The band gap is 2.0 eV for K2Ag2GeSe4 and 2.0 eV for Cs4GeP4Se12.